Laboratory data

[measured] NaI (295 K): elastic constant C12 = 8.8 GPa
[measured] Kr (Fm-3m, fcc, adiabatic, low temperature): elastic constant C12 = 2.9 GPa